Values from experiment

compound & method & refractive index \\
\hline
Cu (at 633 nm) & experiment & 0.25 \\
K0.6Li0.4NbO3 (tungsten bronze, in the basal plane) & experiment & 2.3 \\
Te (at 5300 nm, in the basal plane, 293 K) & experiment & 4.9 \\
Ag3SbS3 (at 671 nm, pyrargyrite, Li light, along c) & experiment & 2.9 \\
KClO4 (at 589 nm, rhombic, least principal value) & experiment & 1.5 \\
LiNbO3 (least principal value) & experiment & 2.2 \\
(NH4)3InF6 (at 589 nm) & experiment & 1.4 \\
CaTiO3 (at 589 nm, perovskite, orthorhombic, approximate mean, nearly isotropic) & experiment & 2.3 \\
Ca4Al2Fe2O10 (at 589 nm, celite, least principal value) & experiment & 2 \\
Ca(VO)Si4O10(H2O)4 (at 589 nm, cavansite, orthorhombic) & experiment & 1.5 \\
ZnO (P63mc, wurtzite, average between LO phonon and gap (n infinity), along c, 298 K) & experiment & 1.9 \\
KPtCl3(NH3)(H2O) (at 589 nm, least principal value) & experiment & 1.5 \\
C60 (at 630 nm) & experiment & 2.2 \\
K2SO4 (Pnma, at 589 nm, arcanite, orthorhombic, greatest principal value, 293 K) & experiment & 1.5 \\
Sr (at 404.6 nm, in vacuum) & experiment & 0.55 \\
Y4Al2O9 (film, sputtered film, visible range) & experiment & 1.8 \\
NaSiAlO4 (at 589 nm, nepheline, in the basal plane) & experiment & 1.5 \\
Sb (at 656 nm) & experiment & 3 \\
Al2O3 (ruby, Cr-doped laser crystal, along c) & experiment & 1.8 \\
(CaO)2(Al2O3)(H2O)5 (at 589 nm, in the basal plane) & experiment & 1.5 \\
H2O (at 589 nm, ice I (hexagonal), in the basal plane) & experiment & 1.3 \\
Cu(UO2)2(PO4)2(H2O)11 (I4/mmm, at 589 nm, torbernite, along c) & experiment & 1.6 \\
FeSiO3 (Pbca, at 589 nm, orthopyroxene, middle principal value) & experiment & 1.8 \\
Al2O3 (at 1060 nm, solid, void-free, 300 K) & experiment & 1.8 \\
MnCO3 (R-3c, at 589 nm, rhodochrosite, greatest principal value) & experiment & 1.8 \\
Na2SO4(H2O)10 (at 589 nm, monoclinic, single listed value) & experiment & 1.4 \\
TiO2 (P42/mnm, at 589 nm, rutile, least principal value) & experiment & 2.6 \\
Si (Fd-3m, at 4300 nm, diamond) & experiment & 3.4 \\
SrO (long-wavelength limit, n infinity) & experiment & 1.8 \\
Na3AsS4(H2O)8 (at 589 nm) & experiment & 1.7 \\
TlCl (at 650 nm, 298 K) & experiment & 2.2 \\
Ca4Al2Fe2O10 (at 589 nm, brownmillerite, middle principal value) & experiment & 2 \\